{"formula": "CaAl2Si2O8 (ceramic, anorthite, microwave frequency)", "source": "experimental", "static permittivity": 7.4}
{"formula": "MnWO4 (polycrystal, 298 K)", "source": "experimental", "static permittivity": 19.7}
{"formula": "(Na0.8Cd0.2)NbO3 (ceramic)", "source": "experimental", "static permittivity": 2000}
{"formula": "CuFe2O4 (real part, at 6.6 cm wavelength, quenched from 1000 °C, 298 K)", "source": "experimental", "static permittivity": 9.29}
{"formula": "SiO2 (amorphous, fused quartz, low-frequency limit, wavelength above 10^4 cm)", "source": "experimental", "static permittivity": 3.78}
{"formula": "Ca3(VO4)2 (R3c, II, trigonal, at 10 MHz, along a, 293 K)", "source": "experimental", "static permittivity": 16.6}
{"formula": "LiCl", "source": "experimental", "static permittivity": 12}
{"formula": "Al2O3 (film, at 1 MHz, laser CVD film deposited at 350 C)", "source": "experimental", "static permittivity": 9.74}
{"formula": "La0.21Na0.21Ca0.58Ti0.42Fe0.29Nb0.29O3 (ceramic, at microwave frequency)", "source": "experimental", "static permittivity": 59}
{"formula": "Al2O3 (R-3c, sapphire, at 0.5 THz, along c)", "source": "experimental", "static permittivity": 11.61}
{"formula": "PbWO4 (tetragonal, along c, 298 K)", "source": "experimental", "static permittivity": 32}
{"formula": "PbZr0.52Ti0.48O3 (film, at 1 kHz, oriented film, along [111])", "source": "experimental", "static permittivity": 840.6}
{"formula": "PbMn0.5Nb0.5O3 (perovskite, 100 K)", "source": "experimental", "static permittivity": 230}
{"formula": "NaCl (at about 500 Hz)", "source": "experimental", "static permittivity": 6.12}
{"formula": "SiC (α, wurtzite type)", "source": "experimental", "static permittivity": 10.2}
{"formula": "LiTaO3 (constant strain, along c)", "source": "experimental", "static permittivity": 43}
{"formula": "ZnS (along a)", "source": "experimental", "static permittivity": 8.37}
{"formula": "PbS (Fm-3m, galena, 298 K)", "source": "experimental", "static permittivity": 200}
{"formula": "KH2AsO4 (constant stress (unclamped), along a)", "source": "experimental", "static permittivity": 53.7}
{"formula": "TiO2 (brookite, at 75 cm wavelength, along a)", "source": "experimental", "static permittivity": 78}
{"formula": "BaTiO3 (tetragonal, clamped, along a)", "source": "experimental", "static permittivity": 1970}
{"formula": "Na0.47Bi0.47Ba0.06TiO3 (approximate bulk value, 298 K)", "source": "experimental", "static permittivity": 1900}
{"formula": "BaTiO3 (ceramic, at 1 kHz, coarse-grained)", "source": "experimental", "static permittivity": 2200}
{"formula": "SiC (P63mc, 6H, 298 K)", "source": "experimental", "static permittivity": 9.7}
{"formula": "BiFeO3 (below 190 K)", "source": "experimental", "static permittivity": 65}
{"formula": "CaTiO3 (ceramic, at 10 kHz, pellet sintered at 1100 C, powder from oxalate pyrolysis, 298 K)", "source": "experimental", "static permittivity": 101}
{"formula": "Pb0.63Ca0.37ZrO3 (ceramic, at microwave frequency)", "source": "experimental", "static permittivity": 110}
{"formula": "Si (above 1000 ohm cm, at 10 GHz)", "source": "experimental", "static permittivity": 11.7}
{"formula": "KI (300 K)", "source": "experimental", "static permittivity": 5.115}
{"formula": "K0.465Na0.465Li0.05Ag0.02Nb0.95Ta0.05O3 (ceramic, perovskite, at 1 kHz, 298 K)", "source": "experimental", "static permittivity": 930}
{"formula": "Cu6Si6O18(H2O)6 (dioptase)", "source": "experimental", "static permittivity": 7.6}
{"formula": "Al2O3 (ceramic, 99.9% purity)", "source": "experimental", "static permittivity": 9.8}